According to lab measurements, InAs has a heat of fusion of 73.6 kJ/mol.
According to lab measurements, SnCl2 has a heat of fusion of 13 kJ/mol.
In the laboratory, O2 (solid) shows a heat of fusion of 0.4436 kJ/mol.
In the laboratory, Dy (β) shows a heat of fusion of 11.06 kJ/mol.
In the laboratory, In (distorted fcc) shows a heat of fusion of 3.26 kJ/mol.
According to lab measurements, Ge has a heat of fusion of 33.9 kJ/mol.
According to lab measurements, CuCl (hexagonal) has a heat of fusion of 10.96 kJ/mol.
In the laboratory, CdF2 (cubic) shows a heat of fusion of 22.59 kJ/mol.